Reported measurements

composition & method & bond length [Å] \\
\hline
CrP (MnP type, for Cr-P) & experiment & 2.38 \\
Ag2S (acanthite, quasi-linear Ag site, shortest, for Ag-S) & experiment & 2.42 \\
CuSO4(H2O)5 (water H2O(5), first H, for O-H) & experiment & 0.94 \\
XeF4 (P21/c, longer of two inequivalent Xe-F bonds, for Xe-F) & experiment & 1.939 \\
NbSe3 (monoclinic, intermediate of three chain types, for Se-Se) & experiment & 2.48 \\
(NH4)2CrO4 (C2/m, for Cr-O) & experiment & 1.662 \\
BaS2O3(H2O) (for S-S) & experiment & 1.979 \\
AgCl (for Ag-Cl) & experiment & 2.77 \\
CeNi5Sn (P63/mmc, for Ni-Sn) & experiment & 2.56 \\
Pb3(PO4)2 (C2/c, low-temperature monoclinic, P-O(1), for P-O) & experiment & 1.55 \\
Li (for Li-Li) & experiment & 3.03 \\
Al9Mn3Si (P63/mmc, β (hP26), for Mn-Mn) & experiment & 2.7 \\
PbTiO3 (perovskite, shortest Pb-O bond, for Pb-O) & experiment & 2.51 \\
Fe0.87Ca1.13SiO4 (Pnma, olivine, mean Si-O distance, for Si-O, 297 K) & experiment & 1.629 \\
Cs (Im-3m, bcc, for Cs-Cs) & experiment & 5.25 \\
CaS (for Ca-S) & experiment & 2.85 \\